Lanthanum molybdenum sulfide (LaMo6S8) has a gap of 0 eV. It is a metal.

NaSn0.5Fe0.5S2 ($E_g$ = 1.5 eV) is a semiconductor.